formula, source, thermal conductivity [W/(m K)]
"Al2O3 (sapphire, in the basal plane, 300 K)", experimental, 33
"AlSb (p-type, 80 K)", experimental, 210
"Pt (fcc, 300 K)", experimental, 71
"ZrSiO4 (ceramic, corrected to zero porosity, 473 K)", experimental, 5.699
"Al2O3 (bulk, 298 K)", experimental, 30
"Nb4AlC3 (413 MAX phase, 300 K)", experimental, 13
"Cu (oxygen-free copper, RRR about 100, 100 K)", experimental, 461
Fe (1400 K), experimental, 31.2
Lu2O3, experimental, 12.5
"(Mg0.48Fe0.52)2SiO4 (hortonolite, 298 K)", experimental, 3.45
"BN (h-BN, suspended bilayer, in the basal plane, 298 K)", experimental, 484
"Fe (α, 873 K)", experimental, 39.4